Band gap
- Cu2ZnSiSe4: 2.2 eV
- AgZnPS4: 2.76 eV